TiO2 (I41/amd, powder, anatase, 673 K) by measurement -> unit cell a = 3.796 Å, c = 9.553 Å
Cu0.945Co0.055 (Fm-3m, A1 (fcc), solubility limit) by measurement -> unit cell a = 3.61 Å
Eu1.85Ce0.15CuO4 (I4/mmm, ceramic, T', annealed in argon, oxygen reduced by 0.04) by measurement -> unit cell a = 3.909 Å, c = 11.854 Å
Pd0.6Rh0.4Te2 (P-3m1, polycrystal, CdI2 type) by measurement -> unit cell a = 3.999 Å, c = 5.192 Å
KMg3AlSi3O10(OH)2 (phlogopite) by measurement -> unit cell a = 5.316 Å, b = 9.208 Å, c = 10.314 Å
Sb2Te3 (R-3m, hexagonal cell) by measurement -> unit cell a = 4.25 Å
GeS (orthorhombic) by measurement -> unit cell a = 4.299 Å, b = 10.44 Å, c = 3.647 Å
YbS (Fm-3m, NaCl type) by measurement -> unit cell a = 5.68 Å
LiNaZrSi6O15 (zektzerite, natural crystal with some Ti and Hf) by measurement -> unit cell a = 14.306 Å, b = 17.33 Å, c = 10.14 Å
NiS (R3m, millerite) by measurement -> unit cell a = 9.619 Å, c = 3.15 Å
La0.8Ba1.2GaO3.9 (orthorhombic) by measurement -> unit cell a = 10.066 Å, b = 7.342 Å, c = 5.943 Å
CaTeO3 (orthorhombic) by measurement -> unit cell a = 13.365 Å, b = 6.533 Å, c = 8.19 Å
ThS0.92 (Fm-3m, NaCl type) by measurement -> unit cell a = 5.679 Å
TaSe2 (P63/mmc, 4Hb) by measurement -> unit cell c = 25.148 Å
PbPt3 (Pm-3m, AuCu3 I type (L1_2)) by measurement -> unit cell a = 4.05 Å
Cd3As2 (As2Cd3 type (tI160)) by measurement -> unit cell a = 12.67 Å, c = 25.48 Å
SmAl12O18N (hexagonal) by measurement -> unit cell c = 21.948 Å
MgGeO3 (R-3, ilmenite, high-pressure form) by measurement -> unit cell a = 4.936 Å, c = 13.76 Å
Fe4.623GeTe2 (hexagonal) by measurement -> unit cell a = 4.038 Å, c = 29.194 Å
Ce (cubic) by measurement -> unit cell a = 5.16 Å
Cu2.47Ba6Cd0.52Sn4S16 (cubic) by measurement -> unit cell a = 14.573 Å
RbCdBr3 (NH4CdCl3 type) by measurement -> unit cell a = 9.436 Å, b = 4.202 Å, c = 15.607 Å
MnWO4 (powder, NiWO4 type) by measurement -> unit cell c = 4.995 Å
PbTiS3 (monoclinic) by measurement -> unit cell c = 23.74 Å
Mn1.96Ga0.04O3 (orthorhombic, 253 K) by measurement -> unit cell a = 9.408 Å, b = 9.426 Å, c = 9.387 Å
SnTaS2 (powder) by measurement -> unit cell a = 3.28 Å
KAuO2 (powder) by measurement -> unit cell a = 3.585 Å, b = 5.849 Å, c = 3.005 Å
SmAu2Si2 (I4/mmm, powder, ThCr2Si2 type) by measurement -> unit cell a = 4.26 Å, c = 10.17 Å
NiAs3 (skutterudite) by measurement -> unit cell a = 8.28 Å
La0.8Ba0.2Mn0.8Fe0.1Ti0.1O3 (polycrystal, monoclinic perovskite) by measurement -> unit cell a = 5.519 Å, b = 5.554 Å, c = 7.818 Å
GeSe0.775Te0.225 (cubic, 907 K) by measurement -> unit cell a = 5.8 Å
LaH2 (fcc) by measurement -> unit cell a = 5.663 Å